composition, source, density [g/cm³]
"KCl (Fm-3m, NaCl type)", measured, 1.99
"Ni (commercially pure nickel 200, hardened)", measured, 8.9
"Hg3SO4O2 (P3121, schuetteite, calculated from cell)", measured, 8.36
"La(CO3)(OH) (C2221, orthorhombic hydroxylbastnäsite-(La), calculated from X-ray cell)", measured, 4.64
Te (specific gravity relative to water), measured, 6.3
LaS (cubic), measured, 5.75
"Np (β, 563 K)", measured, 19.31
"MnCO3 (rhodochrosite, 298 K)", measured, 3.7
"Cu2(OH)3Cl (paratacamite, natural, Sierra Gorda, Chile)", measured, 3.74
"Ag19Pb10Sb51S96 (roshchinite, orthorhombic, calculated from X-ray cell)", measured, 5.263
Ti (α (hexagonal)), measured, 4.507
"BaNiS2 (P4/nmm, tetragonal, directly measured density)", measured, 4.94